Reported measurements

compound & method & linear thermal expansion coefficient [10⁻⁶/K] \\
\hline
C (diamond, 273 to 373 K) & experiment & 1.18 \\
GdIn3 (650 K) & experiment & 20.5 \\
Al2O3 (ceramic, 300 K) & experiment & 6.6 \\
GaN (along c) & experiment & 4.47 \\
Ga (α, 223 to 293 K) & experiment & 20 \\
Ta (1100 K) & experiment & 7.29 \\
TaAl & experiment & 11.43 \\
SiO2 (amorphous, 293 to 373 K) & experiment & 0.535 \\
Na (Im-3m, bcc (A2)) & experiment & 71.6 \\
Rh (298 K) & experiment & 8.2 \\
Pt (at STP) & experiment & 9 \\
Be (technical grade) & experiment & 12.4 \\
MoBe12 (polycrystal, 300 to 1755 K) & experiment & 16.7 \\
Fe (alpha) & experiment & 11.7 \\
Al2O3 (artificial alumina, 99.98% pure) & experiment & 6.6 \\
BeAl2O4 (chrysoberyl, Cr-doped, along b) & experiment & 8.1 \\
CaCO3 (R-3c, calcite, in the basal plane, 298 to 373 K) & experiment & -5.6 \\
VO2 (P42/mnm, rutile, along c, 353 K) & experiment & 27.5 \\
Si3N4 (ceramic, β, hot-pressed, 293 to 1273 K) & experiment & 2.6 \\
Cd3As2 (300 K) & experiment & 11.4 \\
LiAlO2 & experiment & 12 \\
Pu (293 K) & experiment & 50.31 \\
Cr0.95V0.05 (Im-3m, bcc, 293 K) & experiment & 7.9 \\
Al2O3 (hexagonal) & experiment & 8.1 \\
SiO2 (amorphous, vitreous, 400 K) & experiment & 0.56 \\
Y2Mo3O12 (3 mol% Ce3+ doped, after release of crystal water) & experiment & -2.25 \\
V (373 K) & experiment & 9 \\
Al & experiment & 22.19 \\
Pu (α, 87 to 373 K) & experiment & 46.85 \\
Sc2(WO4)3 (powder, orthorhombic, intrinsic linear average from cell volume, 10 to 450 K) & experiment & -2.2 \\
Pu (P21/m, polycrystal, α, mean over phase range) & experiment & 59 \\
ZnSe (sphalerite) & experiment & 7.1 \\